Measured properties

PrBa2Cu3O7 (ordering of Pr moments, not Cu moments) by measurement -> Néel temperature 17 K
UCuSn (P63/mmc, CaIn2 type) by measurement -> Néel temperature 60 K
EuFe0.6Co0.4O3 by measurement -> Néel temperature 405 K
LaMnO3 (approximate) by measurement -> Néel temperature 150 K